Table 4. Bandgap of some solids
Material	$E_g$ (eV)
Li2La2Ti3O10	3.64
SrTiO3	3.2
CaTiO3	3.5
La2Ti2O7	3.8